By experiment, one obtains for GaP (F-43m, zincblende, indirect) a band gap of 2.25 eV.
By experiment, one obtains for Cu2CdSnSe4 (tetragonal) a band gap of 0.96 eV.